Gap
- SrZnSnSe₄: 2.14 eV
- strontium pyrotantalate (Sr₂Ta₂O₇): 4.6 eV